Experimental results

compound	bond length (experimental) [Å]
Rh2O3 (Pbcn, II, orthorhombic Pbna, average of six Rh-O distances, for Rh-O, 298 K)	2
Cu2O (cuprite, for Cu-O)	1.8
Xe (Fm-3m, fcc, for Xe-Xe)	4.3
MnCrO4 (apical O of MnO6 octahedron, for Mn-O)	2.2
V2O3 (C2/c, monoclinic, shortest V-V distance, for V-V, 148 K)	2.7
FeF2 (for Fe-F)	2.1
CrPS4 (C2, mean, for P-S)	2
NaBr (NaCl type, for Na-Br)	3
BaTiO3 (tetragonal, shorter Ba-OII distance, for Ba-O, 291 K)	2.8
Ca0.75Er0.25S1.125 (Fm-3m, powder, NaCl type, mean cation-S distance, cation vacancies, prepared at 1200 C, for (Ca,Er)-S)	2.8
CaMg(CO3)2 (R-3, dolomite, for Ca-O)	2.4
Cu(NH3)4(NO3)2 (for Cu-N)	2
ThSi2 (I41/amd, α-ThSi2 type, for Si-Si)	2.4
InCl (yellow alpha, distorted NaCl, In(II)-In(IV) sites, mean of three shortest, for In-Cl)	2.9
GeTe (shorter of 3+3 coordination distances, noncubic structure, for Ge-Te)	2.9
Au (fcc, for Au-Au)	2.9
FeF2 (two shorter bonds of distorted octahedron, for Fe-F)	2
CaWO4 (I41/a, scheelite, four shorter of eight Ca-O bonds, for Ca-O)	2.4
Kr (fcc, extrapolated to 0 K and zero pressure, for Kr-Kr, 0 K)	4
Cu4Fe5S8 (P222, haycockite, average, for Cu-S)	2.3
Cs2Pt(CN)4Cl0.30 (I4/mcm, for Pt-Pt, 298 K)	2.9
WAl5 (hP12, for W-Al)	2.8
GdCo2Si2 (I4/mmm, ThCr2Si2 type, for Si-Si)	2.5
CaBiOF(CO3) (kettnerite, four equal distances, carbonate oxygens excluded, for Bi-O)	2.3
In (for In-In)	3.2
Bi1.2Pb0.8Sr2Y0.6Ca0.4Cu2O8 (Pnna, 2212-type, modulation-free, shortest, to O1, for Sr-O)	2.6
AgF2 (shorter bonds of Jahn-Teller elongated octahedron, for Ag-F)	2.1
La0.7Sr0.3Mn0.9Cu0.1O3 (R-3c, for Mn-O, 298 K)	2
TlCl (Pm-3m, CsCl type, for Tl-Cl)	3.3
Pd80Si20 (amorphous, for Si-Pd)	2.4
NH4Cl (Fm-3m, NaCl type, above 185 C, for N-H)	1
EuNi2P2 (I4/mmm, ThCr2Si2 type, for Ni-P)	2.3